TiSi2 (Fddd, C54) | experimental | linear thermal expansion coefficient 8.31 10⁻⁶/K
Al2O3 (ceramic, nominal 99.9% Al2O3, typical value, 298 to 773 K) | experimental | linear thermal expansion coefficient 7.4 10⁻⁶/K
Zr0.97Y0.06O2.03 (ceramic, 3YSZ) | experimental | linear thermal expansion coefficient 10.5 10⁻⁶/K
Al2O3 | experimental | linear thermal expansion coefficient 7.32 10⁻⁶/K
Ca10(PO4)6(OH)2 (hydroxyapatite, prepared at 900 °C, along a, 293 to 1173 K) | experimental | linear thermal expansion coefficient 13.5 10⁻⁶/K
W | experimental | linear thermal expansion coefficient 4.3 10⁻⁶/K
PbTiO3 (ceramic, perovskite) | experimental | linear thermal expansion coefficient -6 10⁻⁶/K
ZrN (Fm-3m, NaCl type, 293 to 953 K) | experimental | linear thermal expansion coefficient 7.03 10⁻⁶/K